Experimental results

composition & method & unit cell \\
\hline
Ga9S8Br11 (monoclinic) & experiment & a = 18.15 Å, b = 59.65 Å, c = 19.88 Å \\
Ba4C60 (orthorhombic, 298 K) & experiment & a = 11.61 Å, b = 11.235 Å, c = 10.883 Å \\
CdSO4 (orthorhombic) & experiment & a = 4.717 Å, b = 6.559 Å, c = 4.701 Å \\
CsNd(PO3)4 (I-43d, β) & experiment & a = 15.233 Å \\
Mn (bcc) & experiment & a = 8.913 Å \\
BaTm0.5Ta0.5O3 ((NH4)3FeF6 type) & experiment & a = 8.406 Å \\
NiCl2 (R-3m, C19) & experiment & c = 17.36 Å \\
Be13Sb (Fm-3c, NaZn13 type) & experiment & a = 10.046 Å \\